Measured properties

## MnCoGeB0.05 (P63/mmc, Ni2In type)
Lab-measured results
Curie temperature: 260 K

## Lu2V2O7 (Fd-3m, pyrochlore)
Lab-measured results
Curie temperature: 74 K

## YCo5
Lab-measured results
Curie temperature: 975 K

## Fe3Pt
Lab-measured results
Curie temperature: 453 K

## UP0.67S0.33
Lab-measured results
Curie temperature: 118 K

## Cu0.5Zn0.3Fe2.2O4 (heated in air, quenched)
Lab-measured results
Curie temperature: 480 K

## Dy (P63/mmc, hcp, helical to ferromagnetic)
Lab-measured results
Curie temperature: 88 K

## TbCuSi (P6/mmm, AlB2 type)
Lab-measured results
Curie temperature: 47 K

## Mg1.6Fe1.1Sb0.3O4 (Fd-3m, polycrystal, spinel)
Lab-measured results
Curie temperature: 370 K

## HoFe4B4 (R1+eFe4B4 tetragonal (eta phase), approximate formula, slight rare-earth excess)
Lab-measured results
Curie temperature: 6.5 K

## Cd0.2Fe1.8SnS4 (Fd-3m, spinel)
Lab-measured results
Curie temperature: 245 K

## PrSi2
Lab-measured results
Curie temperature: 11 K